[experimental] Fe2.2C (ε'): Curie temperature = 723 K
[experimental] LaFe10.5Si2.5: Curie temperature = 262 K